Reported measurements

- CaCO3 (at 589 nm, biaxial polymorph, greatest principal value): refractive index (measured) 1.7